Values from experiment

Experiments find that XeF4 (solid, sublimes at 115.7 C) has a melting point of 117 °C.